{"formula": "TiO2 (tetragonal 4/mmm)", "source": "experimental", "elastic constant C13 [GPa]": 149}
{"formula": "Al2O3 (R-3c, sapphire)", "source": "experimental", "elastic constant C13 [GPa]": 117.2}
{"formula": "Tl (P63/mmc, α-Tl, hcp)", "source": "experimental", "elastic constant C13 [GPa]": 29.9}
{"formula": "Ho", "source": "experimental", "elastic constant C13 [GPa]": 21}
{"formula": "CdSe (hexagonal, 298 K)", "source": "experimental", "elastic constant C13 [GPa]": 38.9}
{"formula": "Zn", "source": "experimental", "elastic constant C13 [GPa]": 47.44}
{"formula": "SiO2 (β-quartz)", "source": "experimental", "elastic constant C13 [GPa]": 32.8}
{"formula": "Ba(NO2)2(H2O)", "source": "experimental", "elastic constant C13 [GPa]": 17.8}
{"formula": "ZrSiO4 (zircon)", "source": "experimental", "elastic constant C13 [GPa]": 149}
{"formula": "Zn (hexagonal, 298 K)", "source": "experimental", "elastic constant C13 [GPa]": 48.2}
{"formula": "(NH4)H2PO4 (tetragonal)", "source": "experimental", "elastic constant C13 [GPa]": 17.8}
{"formula": "CaCO3 (R-3c, calcite, 498 K)", "source": "experimental", "elastic constant C13 [GPa]": 49.44}
{"formula": "CdS (hexagonal, 293 K)", "source": "experimental", "elastic constant C13 [GPa]": 47.9}
{"formula": "ZnS (P63mc, wurtzite)", "source": "experimental", "elastic constant C13 [GPa]": 50.9}
{"formula": "Y (hexagonal, 293 K)", "source": "experimental", "elastic constant C13 [GPa]": 21}
{"formula": "CaMg(CO3)2 (dolomite, 298 K)", "source": "experimental", "elastic constant C13 [GPa]": 57.4}